Measured properties

Li4SiO4 (orthorhombic) by measurement -> melting point 1256 °C
B2H5Br by measurement -> melting point -104.2 °C
TiC (ceramic, face-centred cubic) by measurement -> melting point 3080 °C
Al2O3 (indicative value) by measurement -> melting point 2050 °C
KHSO4 by measurement -> melting point 205 °C
Rb3PrF6 (congruent) by measurement -> melting point 797 °C
CaS (approximate value) by measurement -> melting point 2450 °C
CoSb by measurement -> melting point 1191 °C
Zn(NO3)2(H2O)1 (congruent, salt hydrate) by measurement -> melting point 73 °C
P (red, triclinic) by measurement -> melting point 597 °C
Pt by measurement -> melting point 1768 °C
CoI2 (approximate) by measurement -> melting point 500 °C
Cu2SnS3 (approximate) by measurement -> melting point 840 °C
Ra by measurement -> melting point 690 °C
P4S3 by measurement -> melting point 167 °C
CuBr (F-43m, zincblende) by measurement -> melting point 504 °C
TiC (nonstoichiometric compound) by measurement -> melting point 3150 °C
KH2PO4 (tetragonal) by measurement -> melting point 256 °C
MoSi2 (I4/mmm, C11b) by measurement -> melting point 2080 °C
Na3Al2(PO4)3 (incongruent) by measurement -> melting point 700 °C
NbCl5 by measurement -> melting point 211 °C
Sr2TiO4 by measurement -> melting point 1860 °C
Na2HPO4(H2O)12 by measurement -> melting point 35 °C
Cr (Im-3m, bcc) by measurement -> melting point 1890 °C
Cs3PrF6 by measurement -> melting point 864 °C
As2O3 (arsenolite (cubic)) by measurement -> melting point 274 °C
Gd2S3 by measurement -> melting point 1850 °C
UAl4 (incongruent, peritectic decomposition to UAl3 and Al-rich melt) by measurement -> melting point 730 °C
SF6 (under pressure, sublimes at 1 atm) by measurement -> melting point -50.7 °C
LiPO3 (congruent) by measurement -> melting point 688 °C
H2SO4 (freezing point of 100% acid) by measurement -> melting point 10.45 °C
AlAs (F-43m, zincblende, under 1 atm) by measurement -> melting point 1740 °C